Measured properties

Experiment gives Sr4Sn2Se10 (orthorhombic, 200 K) a unit cell of a = 12.03 Å, b = 16.54 Å, c = 8.61 Å. Experiment gives VP2 (As2Nb (Ge2Os) type) a unit cell of a = 8.46 Å, b = 3.11 Å, c = 7.17 Å.